Measured properties

composition & method & longitudinal speed of sound [km/s] \\
\hline
MgBaF4 (orthorhombic, Hill average of single-crystal constants, 293 K) & experiment & 4.807 \\
Al2O3 (R-3c, sapphire) & experiment & 11 \\
Al2SiO5 (andalusite, Reuss average from single-crystal constants) & experiment & 9.573 \\
Al2O3 (α, acoustic velocity for backward Brillouin scattering) & experiment & 11.15 \\
Mg1.76Fe0.24SiO4 (Pnma, olivine) & experiment & 8.31 \\
Fe2.28Mg0.63Ca0.09Al2Si3O12 (Ia-3d, garnet, along [110]) & experiment & 8.52 \\
SiO2 (amorphous) & experiment & 5.76 \\
Al (polycrystal, commercial-purity foil, above 99%) & experiment & 6.36 \\
Ca0.24Na0.76Al1.24Si2.76O8 (plagioclase feldspar, natural mineral, isotropic average) & experiment & 6.222 \\
Mg1.8Fe0.2SiO4 (olivine, isotropic average, from elastic constants, 300 K) & experiment & 8.34 \\
KCl0.402Br0.598 (Fm-3m, rock salt, Hill average from single-crystal constants, 298 K) & experiment & 3.331 \\
CdSe (P63mc, wurtzite, along c, 300 K) & experiment & 3.86 \\